Measurements on Pd0.403Ag0.597 yield a resistivity of 20.4 μΩ cm.

By experiment, one obtains for Y (P63/mmc, hcp, along c, 300 K) a resistivity of 34.6 μΩ cm.

Measurements on Ti0.99O0.01 (α, O in solid solution, 298 K) yield a resistivity of 55 μΩ cm.

By experiment, one obtains for Pb (given as conductivity, 298 K) a resistivity of 20 μΩ cm.

Measurements on WSi2 (film, typical polycrystalline film, 100-300 nm thick) yield a resistivity of 70 μΩ cm.

By experiment, one obtains for Ru (600 K) a resistivity of 16.1 μΩ cm.

By experiment, one obtains for Zn (pressed, 288 K) a resistivity of 5.9 μΩ cm.

Measurements on NiCo2S4 (Fd-3m, spinel, 298 K) yield a resistivity of 400 μΩ cm.